Experimental results

MgF2 (polycrystal, hot-pressed) was studied experimentally, and its linear thermal expansion coefficient equals 10.41 10⁻⁶/K.
As measured, Pd (8 K) is found to have a linear thermal expansion coefficient of 0.052 10⁻⁶/K.
W (recommended value, 2400 K) was studied experimentally, and its linear thermal expansion coefficient equals 7.1 10⁻⁶/K.
As measured, Cu (polycrystal, oxygen-free high-conductivity copper) is found to have a linear thermal expansion coefficient of 16.7 10⁻⁶/K.
As measured, LaCrO3 (rhombohedral, 513 to 1273 K) is found to have a linear thermal expansion coefficient of 9.5 10⁻⁶/K.
Al2O3 (R-3c, ceramic, corundum, 273 to 1773 K) was studied experimentally, and its linear thermal expansion coefficient equals 8.77 10⁻⁶/K.
SrO (Fm-3m, NaCl type, mean coefficient on heating, labelled alpha-1000) was studied experimentally, and its linear thermal expansion coefficient equals 13.7 10⁻⁶/K.
Gd (P63/mmc, hcp) was studied experimentally, and its linear thermal expansion coefficient equals 9 10⁻⁶/K.
As measured, AlSb (polycrystal, 297 K) is found to have a linear thermal expansion coefficient of 4.25 10⁻⁶/K.
VO2 (P42/mnm, rutile, metallic phase, just above the 340 K transition, along c) was studied experimentally, and its linear thermal expansion coefficient equals 30.48 10⁻⁶/K.
As measured, Cu (973 K) is found to have a linear thermal expansion coefficient of 20.7 10⁻⁶/K.
AgI (F-43m, sphalerite, 293 to 333 K) was studied experimentally, and its linear thermal expansion coefficient equals -1.6 10⁻⁶/K.
As measured, MoSi2 (273 to 1673 K) is found to have a linear thermal expansion coefficient of 8.56 10⁻⁶/K.
As measured, Al3Zr (tetragonal) is found to have a linear thermal expansion coefficient of 12.1 10⁻⁶/K.
As measured, TiB2 (approximate mean value) is found to have a linear thermal expansion coefficient of 7.5 10⁻⁶/K.
NaAl11O17 (polycrystal, β-alumina, nominal formula, 293 K) was studied experimentally, and its linear thermal expansion coefficient equals 4.95 10⁻⁶/K.
As measured, (Mg0.7Co0.1Li0.1Sc0.1)2Si2O6 (protopyroxene, mean from room temperature, along b) is found to have a linear thermal expansion coefficient of 12.9 10⁻⁶/K.
As measured, NaAlSi3O8 (albite, along c) is found to have a linear thermal expansion coefficient of 5.2 10⁻⁶/K.
As measured, Al2O3 (whiskers, typical manufacturer value) is found to have a linear thermal expansion coefficient of 7 10⁻⁶/K.
ThSiO4 (α, tetragonal, along a, 873 K) was studied experimentally, and its linear thermal expansion coefficient equals 3.8 10⁻⁶/K.
As measured, SiO2 (amorphous, fused quartz glass, 773 to 1173 K) is found to have a linear thermal expansion coefficient of 0.5 10⁻⁶/K.
As measured, BN (hexagonal, in the basal plane) is found to have a linear thermal expansion coefficient of -2.73 10⁻⁶/K.
As measured, SiO2 (quartz, in the basal plane) is found to have a linear thermal expansion coefficient of 13.2 10⁻⁶/K.
SrHfO3 (polycrystal, perovskite, 300 to 1200 K) was studied experimentally, and its linear thermal expansion coefficient equals 11.3 10⁻⁶/K.
TiO2 (P42/mnm, rutile, along c, 298 K) was studied experimentally, and its linear thermal expansion coefficient equals 8.9 10⁻⁶/K.
NaBrO3 (P213, 298 K) was studied experimentally, and its linear thermal expansion coefficient equals 31.5 10⁻⁶/K.
Mg2SiO4 (wadsleyite (β), along c, 300 K) was studied experimentally, and its linear thermal expansion coefficient equals 9.3 10⁻⁶/K.
As measured, Pu (average over crystal axes, 440 K) is found to have a linear thermal expansion coefficient of 41.3 10⁻⁶/K.
H2O (ice, 269 K) was studied experimentally, and its linear thermal expansion coefficient equals 50 10⁻⁶/K.
As measured, Al5Fe2 (293 K) is found to have a linear thermal expansion coefficient of 12.5 10⁻⁶/K.
NbC (face-centred cubic) was studied experimentally, and its linear thermal expansion coefficient equals 6.84 10⁻⁶/K.
As measured, CaGeO3 (perovskite, along a, 295 to 520 K) is found to have a linear thermal expansion coefficient of 13.8 10⁻⁶/K.